Measured properties

| compound | vacancy formation energy [eV], lab-measured |
|---|---|
| Ge (approximate; assumes quenched-in defects are single vacancies) | 1.9 |